Experiments find that Si (intrinsic, typical value) has an electron mobility of 1300 cm²/(V s).
Experiments find that SiC (P63mc, 4H, n-type, nitrogen concentration about 6e16 cm-3, in the basal plane, Hall, 300 K) has an electron mobility of 700 cm²/(V s).
Experiments find that GaAs (film, unintentionally doped MBE layer, donors 1.5e14 and acceptors 2.4e13 per cm3, Hall, 77 K) has an electron mobility of 160000 cm²/(V s).
Experiment gives SnO2 (film, 2.7e+20 carriers per cm³, F-doped, sprayed on Pyrex at 640 C) an electron mobility of 42 cm²/(V s).
Experiment gives InSb (approximate, drift, 298 K) an electron mobility of 65000 cm²/(V s).
Experiments find that AlAs (cubic, 300 K) has an electron mobility of 180 cm²/(V s).
Experiments find that FeSi2 (5e+18 carriers per cm³, β, n-type, grown from Zn solvent, boron-doped source, along [011], Hall, 300 K) has an electron mobility of 2 cm²/(V s).
Experiments find that In1.4Ga0.6O3 (amorphous, film, 1e+20 carriers per cm³, approximate, 30% Ga ion content, Hall) has an electron mobility of 25 cm²/(V s).
Experiments find that CdS (Hall, 300 K) has an electron mobility of 324 cm²/(V s).
Experiments find that PbTe (film, n-type, low-temperature saturation value, 2.7 um epitaxial layer on BaF2, Hall) has an electron mobility of 500000 cm²/(V s).
Experiment gives Ga2O3 (β, approximate, unintentionally doped n-type, 1e16-1e17 cm-3, 298 K) an electron mobility of 130 cm²/(V s).
Experiments find that Ga2O3 (C2/m, film, 9.6e+15 carriers per cm³, β, Si-doped homoepitaxial (001) layer, Hall, 298 K) has an electron mobility of 145 cm²/(V s).